Experiment gives NaBr (298 K) a heat capacity of 51.196 J/(mol K).
Experiments find that Al (approximate, 293 K) has a heat capacity of 24.2 J/(mol K).
Experiments find that Rb (bcc, 300 K) has a heat capacity of 31 J/(mol K).
Experiments find that SiC (α, wurtzite type) has a heat capacity of 27.6 J/(mol K).
Experiments find that ZnCl2 (298 K) has a heat capacity of 77 J/(mol K).
Experiment gives LaNi2 (298.15 K) a heat capacity of 77.06 J/(mol K).
Experiments find that InP (cubic, 300 K) has a heat capacity of 45.4 J/(mol K).
Experiment gives CuSO4(H2O)1 (273 K) a heat capacity of 127.6 J/(mol K).
Experiment gives Na3AlF6 (cryolite, mean over the temperature range, 289 to 328 K) a heat capacity of 222 J/(mol K).
Experiments find that Ba (II, 298 K) has a heat capacity of 26.4 J/(mol K).
Experiment gives Mg(OH)2 (298 K) a heat capacity of 77.25 J/(mol K).
Experiments find that UN (Fm-3m, NaCl type, 298 K) has a heat capacity of 47.8 J/(mol K).